TeO2 (against 125I source, for Te, 77 K) by measurement -> isomer shift 0.72 mm/s
NH4Fe(SO4)2(H2O)12 (relative to Fe metal, for Fe, 87 K) by measurement -> isomer shift 0.49 mm/s
Cr (dilute 57Fe impurity in host metal, relative to metallic iron, for Fe, 298 K) by measurement -> isomer shift -0.183 mm/s
LiSbF6 (relative to CaSnO3 source, for Sb, 4.2 K) by measurement -> isomer shift 2.73 mm/s
Fe9O3(Si6O17)(OH)5 (P21/c, deerite, vs alpha-Fe; Fe2+ doublet with splitting 2.89; natural sample, minor Mg, Al, for Fe, 295 K) by measurement -> isomer shift 1.12 mm/s
Ni21Sn2B6 (relative to BaSnO3 source, source also cooled, for Sn, 80 K) by measurement -> isomer shift 1.506 mm/s
Sn (α, against SnO2, for Sn, 300 K) by measurement -> isomer shift 2.02 mm/s
FeSi2 (β (orthorhombic), relative to α-Fe; first of two Fe sites, for Fe, 298 K) by measurement -> isomer shift 0.037 mm/s
FeSb2 (Pnnm, löllingite, against metallic iron, for Fe) by measurement -> isomer shift 0.455 mm/s
Mn0.98Fe0.02S2 (Pa-3, pyrite type, relative to bcc iron, high spin Fe(II), for Fe) by measurement -> isomer shift 0.84 mm/s
K3Fe(CN)6 (relative to iron metal at 290 K, for Fe, 77 K) by measurement -> isomer shift -0.03 mm/s
GeS2 (amorphous, site B (I bonded to S), dilute 129I probe from Te parent, relative to Na129I, for I) by measurement -> isomer shift 1.29 mm/s